Values from experiment

composition, source, refractive index
"HgI2 (P42/nmc, at 589 nm, red tetragonal, in the basal plane)", measured, 2.7
"AlF3 (film, at 400 nm)", measured, 1.4
"Al2(UO2)3(PO4)2(OH)6(H2O)10 (at 589 nm, phuralumite, biaxial crystal)", measured, 1.6
"SrVO(SiO3)2 (Ama2, at 589 nm, haradaite, natural, type material contains 4.9% BaO, least principal value)", measured, 1.7
"PbTiO3 (film, at 550 nm, 298 K)", measured, 2.8
"CaFeSi2O6 (at 589 nm, hedenbergite, anisotropic crystal)", measured, 1.7
"Be4Si2O7(OH)2 (at 589 nm, bertrandite, least principal value)", measured, 1.6
"CdS (at 3390 nm, hexagonal, point group 6mm, along c)", measured, 2.3
"Ta2O5 (amorphous, film, at 500 nm, ion-beam sputtered, annealed at 400 C)", measured, 2.1
"Bi (at 589.3 nm, bulk metal)", measured, 1.8
"Hg2Cl2 (at 590 nm, calomel, along c)", measured, 2.7
"InP (at 300000 nm, printed as square root of permittivity)", measured, 3.5
"NH4V(SO4)2(H2O)12 (alum, cubic, blue light)", measured, 1.5
"NaCaB5O8(OH)2(H2O)3 (P21/c, at 589 nm, tuzlaite, greatest principal value)", measured, 1.6
"Na22K(SO4)9(CO3)2Cl (at 589 nm, hanksite, greatest principal value)", measured, 1.5
"Rb2In(OH)5(H2O) (at 589 nm, least principal value)", measured, 1.5